Experimental results

[measured] Ca4Mg(UO2)2(CO3)6F2(H2O)17 (albrechtschraufite, triclinic cell): unit cell = a = 13.562 Å